Reported measurements

composition & method & melting point [K] \\
\hline
CaAl2 & experiment & 1353 \\
Ag2SnTe3 & experiment & 590 \\
NiSb2 (incongruent, peritectic decomposition) & experiment & 893 \\
Dy(NO3)3(H2O)5 (reported as congruent) & experiment & 361.8 \\